In the laboratory, Mo shows a Young's modulus of 296 GPa.

In the laboratory, Al12Mg17 (β, precipitate in AZ 61 alloy, 4 mN peak load) shows a Young's modulus of 75.8 GPa.

According to lab measurements, Au (polycrystal, worked, 291 K) has a Young's modulus of 80 GPa.

In the laboratory, Nb2O5 (film, dual ion beam sputtered) shows a Young's modulus of 125 GPa.

According to lab measurements, Mg has a Young's modulus of 45.7 GPa.

In the laboratory, Re (hcp, 293 K) shows a Young's modulus of 431 GPa.

According to lab measurements, Be (fiber or wire) has a Young's modulus of 303 GPa.

According to lab measurements, Al2O3 has a Young's modulus of 420 GPa.

In the laboratory, Pd (annealed, 298 K) shows a Young's modulus of 117 GPa.

According to lab measurements, Ga2O3 (C2/m, β, suspended nanoflakes) has a Young's modulus of 261 GPa.

In the laboratory, Fe (polycrystal, Voigt-Reuss-Hill average of single-crystal data, 300 K) shows a Young's modulus of 214 GPa.

In the laboratory, VN (film, cubic, epitaxial (001) film on MgO, derived from measured stiffnesses, along [100]) shows a Young's modulus of 478 GPa.

According to lab measurements, Er has a Young's modulus of 70 GPa.

In the laboratory, TaC0.98 (Fm-3m, polycrystal, B1, 298 K) shows a Young's modulus of 567 GPa.

According to lab measurements, Si (film, LPCVD polysilicon, p+ doped) has a Young's modulus of 140 GPa.

According to lab measurements, Ti (unalloyed commercial titanium, 573 K) has a Young's modulus of 87.5 GPa.

In the laboratory, SiC (ceramic, sintered, 1273 K) shows a Young's modulus of 392 GPa.

In the laboratory, Al2O3 (particulate reinforcement) shows a Young's modulus of 380 GPa.

According to lab measurements, Au (polycrystal, 300 K) has a Young's modulus of 79.5 GPa.

In the laboratory, Mg (dynamic, 99.98% pure) shows a Young's modulus of 43.8 GPa.

According to lab measurements, Ti0.7673Nb0.2129Sn0.0198 (Im-3m, polycrystal, β (bcc), composition converted from wt%) has a Young's modulus of 55 GPa.

According to lab measurements, Co has a Young's modulus of 208.69 GPa.

In the laboratory, VC (cubic face-centered) shows a Young's modulus of 431 GPa.

According to lab measurements, Au (polycrystal, drawn) has a Young's modulus of 79.7 GPa.